LiBH4 (hexagonal) | experimental | heat of fusion 7.6 kJ/mol